Al2O3 (298 K) by measurement -> Young's modulus 390 GPa
Al (hard-drawn wire) by measurement -> Young's modulus 71 GPa
SiC (ceramic, hot-pressed, Al2O3 additive, 298 K) by measurement -> Young's modulus 450 GPa
(ZrO2)0.92(Y2O3)0.08 (ceramic, cubic, 92% dense, microwave sintered) by measurement -> Young's modulus 185 GPa
Ni (film, electrodeposited at 4 A/dm2, no CNT) by measurement -> Young's modulus 235 GPa
Cu by measurement -> Young's modulus 120 GPa
Te (291 K) by measurement -> Young's modulus 41 GPa
Be (polycrystal, standard commercial grade) by measurement -> Young's modulus 290 GPa